Laboratory data

As measured, Ag (fcc) is found to have an elastic constant C44 of 44 GPa. As measured, Li is found to have an elastic constant C44 of 10.8 GPa. As measured, Fe (α, 293 K) is found to have an elastic constant C44 of 112 GPa. As measured, Al2O3 (R-3c, corundum) is found to have an elastic constant C44 of 147 GPa. Co79Al10W11 (Pm-3m, L12, 5 K) was studied experimentally, and its elastic constant C44 equals 162 GPa. HgSe (cubic) was studied experimentally, and its elastic constant C44 equals 22 GPa. As measured, ZnSe (298 K) is found to have an elastic constant C44 of 39.6 GPa. As measured, MgGa2O4 (spinel, 295 K) is found to have an elastic constant C44 of 129.9 GPa. SiC (P63mc, 6H, 70 to 300 K) was studied experimentally, and its elastic constant C44 equals 168 GPa. CeB6 (Pm-3m, CsCl-type) was studied experimentally, and its elastic constant C44 equals 81 GPa. C (Fd-3m, diamond) was studied experimentally, and its elastic constant C44 equals 572 GPa. C (diamond, 293 K) was studied experimentally, and its elastic constant C44 equals 576 GPa. Y3Fe5O12 (Ia-3d, garnet, 298 K) was studied experimentally, and its elastic constant C44 equals 76.6 GPa. CdTe was studied experimentally, and its elastic constant C44 equals 19.5 GPa. As measured, SiO2 (β, 873 K) is found to have an elastic constant C44 of 36 GPa. As measured, HfC (Fm-3m, B1 NaCl, 298 K) is found to have an elastic constant C44 of 180 GPa. W (80 K) was studied experimentally, and its elastic constant C44 equals 163.12 GPa. SiO2 (α-quartz, constant electric field) was studied experimentally, and its elastic constant C44 equals 57.94 GPa. As measured, GaS (P63/mmc, β) is found to have an elastic constant C44 of 8.1 GPa. NH4Cl (cubic, 290 K) was studied experimentally, and its elastic constant C44 equals 9.03 GPa. As measured, LiIO3 (hexagonal, constant electric field, 298 K) is found to have an elastic constant C44 of 17.83 GPa. Fe (300 K) was studied experimentally, and its elastic constant C44 equals 117.83 GPa. NaCl (298 K) was studied experimentally, and its elastic constant C44 equals 12.84 GPa. Ca3Al2Si3O12 (grossular garnet, 600 K) was studied experimentally, and its elastic constant C44 equals 99.8 GPa. V (Im-3m, bcc, 300 K) was studied experimentally, and its elastic constant C44 equals 42.6 GPa. LiIn (293 K) was studied experimentally, and its elastic constant C44 equals 26.36 GPa. Ag (adiabatic, 293 K) was studied experimentally, and its elastic constant C44 equals 46.12 GPa. As measured, LiNbO3 (constant field) is found to have an elastic constant C44 of 60 GPa. Ca10(PO4)6F2 (apatite) was studied experimentally, and its elastic constant C44 equals 44.3 GPa. CuCl (F-43m, sphalerite) was studied experimentally, and its elastic constant C44 equals 15.35 GPa. As measured, ZnSe (300 K) is found to have an elastic constant C44 of 39.84 GPa. As measured, HfN (cubic) is found to have an elastic constant C44 of 150 GPa.